formula, source, stacking-fault energy [J/m²]
"Ag0.885In0.115 (intrinsic fault, 298 K)", experimental, 0.006
"Al2O3 ((11-20) face, sapphire, fault vector 1/3<10-10>)", experimental, 0.4